Values from experiment

CeAl2 (γ, to collapsed α phase, approximate) | experimental | transition pressure 80 kbar
H2O (ice Ih, to ice III, 238 K) | experimental | transition pressure 2.13 kbar
PbO (litharge, to massicot, 298 K) | experimental | transition pressure 5.5 kbar
InSb (to high-pressure phase) | experimental | transition pressure 23 kbar
CoGeO3 (pyroxene, decomposes to Co2GeO4 spinel + GeO2 rutile, approximate, 973 K) | experimental | transition pressure 10 kbar
Mg2SiO4 (Pnma, olivine, to modified spinel, at 1000 C, 1273 K) | experimental | transition pressure 125 kbar
AlSb (to sodium chloride type structure) | experimental | transition pressure 80 kbar
CoGeO3 (clinopyroxene, decomposes to Co2GeO4 spinel + GeO2 rutile, 973 K) | experimental | transition pressure 10 kbar